Values from experiment

- Sn (Fd-3m, grey tin (cubic), 293 K): density (lab-measured) 5.8 g/cm³